Experimental results

[measured] AgSbS2 (298 K): formation enthalpy = -103 kJ/mol
[measured] Sn (Fd-3m, gray, 298 K): formation enthalpy = -2.09 kJ/mol
[measured] NaCl (298.15 K): formation enthalpy = -411.65 kJ/mol
[measured] ErCl3: formation enthalpy = -959.5 kJ/mol
[measured] CsHSO4 (298 K): formation enthalpy = -1145 kJ/mol
[measured] GaF3: formation enthalpy = -1175 kJ/mol
[measured] K2H2P2O7 (298 K): formation enthalpy = -2815.8 kJ/mol
[measured] Co3As2: formation enthalpy = -113.8 kJ/mol
[measured] HgSO4 (298 K): formation enthalpy = -707.5 kJ/mol
[measured] K2TiCl6: formation enthalpy = -1747 kJ/mol
[measured] SiO2 (quartz, marked uncertain, 298 K): formation enthalpy = -910.9 kJ/mol
[measured] CaMgSi2O6 (diopside, 298.15 K): formation enthalpy = -3201.5 kJ/mol
[measured] CaF2 (cubic, 298 K): formation enthalpy = -1229.3 kJ/mol
[measured] Ag2SO4 (orthorhombic, 298 K): formation enthalpy = -715 kJ/mol
[measured] HgI2 (tetragonal, 298 K): formation enthalpy = -105.4 kJ/mol
[measured] InP (F-43m, zincblende, 300 K): formation enthalpy = -75.3 kJ/mol
[measured] HgS (red, 298 K): formation enthalpy = -58.6 kJ/mol
[measured] LaCl3(H2O)7: formation enthalpy = -3181 kJ/mol
[measured] HgS (cinnabar, 298 K): formation enthalpy = -58.6 kJ/mol
[measured] NaAlSi3O8 (P-1, low albite, 298 K): formation enthalpy = -3932 kJ/mol
[measured] CdTe (298 K): formation enthalpy = -102 kJ/mol
[measured] MoCl5 (NbCl5 type): formation enthalpy = -530 kJ/mol
[measured] NaFeO2 (298.15 K): formation enthalpy = -706.1 kJ/mol
[measured] CuO (298 K): formation enthalpy = -155 kJ/mol